Measured properties

By experiment, one obtains for Cd (273 to 373 K) a linear thermal expansion coefficient of 30 10⁻⁶/K.

By experiment, one obtains for Mg2Al4Si5O18 (298 to 1073 K) a linear thermal expansion coefficient of 1.4 10⁻⁶/K.

Measurements on Al2O3 (ceramic, 99.5% Al2O3, 293 to 473 K) yield a linear thermal expansion coefficient of 7.1 10⁻⁶/K.

By experiment, one obtains for Al2O3 (ceramic, 99.5% pure, 298 to 673 K) a linear thermal expansion coefficient of 7.4 10⁻⁶/K.

Measurements on PrCoO3 (approximate value, 1273 K) yield a linear thermal expansion coefficient of 21 10⁻⁶/K.

By experiment, one obtains for SiC (ceramic, hot-pressed with about 2 wt% BeO, 298 to 673 K) a linear thermal expansion coefficient of 3.7 10⁻⁶/K.

Measurements on Gd (P63/mmc, α, hcp, along a, 373 K) yield a linear thermal expansion coefficient of 9.1 10⁻⁶/K.

By experiment, one obtains for KCl (Fm-3m, NaCl structure, 800 K) a linear thermal expansion coefficient of 53 10⁻⁶/K.